Cr2O3 (film, 2p1/2, in passive film on Ni superalloy, for Cr) | experimental | core-level binding energy 585.3 eV
Cu3Au (4f7/2, for Au) | experimental | core-level binding energy 83.7 eV
YBa2Cu3O7 (powder, 1s, main peak, surface contaminated, for O) | experimental | core-level binding energy 529.8 eV
Lu(OH)3 (film, O 1s, thin surface hydroxide layer on Lu2O3, for O) | experimental | core-level binding energy 532.3 eV
Bi (4f7/2, relative to Fermi level, for Bi) | experimental | core-level binding energy 157 eV
Cu (L1 edge (2s), for Cu) | experimental | core-level binding energy 1096.7 eV
CdF2 (1s, C 1s = 285.0 eV reference, for F) | experimental | core-level binding energy 684.5 eV
Ni (film, 2p, metallic Ni peak, for Ni) | experimental | core-level binding energy 852.9 eV
NiO (O 1s, average of database entries, for O) | experimental | core-level binding energy 529.6 eV
Re (4f7/2, for Re) | experimental | core-level binding energy 40 eV
Mg2Cu (1s, relative to Fermi level, for Mg) | experimental | core-level binding energy 1302.9 eV
Pb (5d3/2, for Pb) | experimental | core-level binding energy 20.8 eV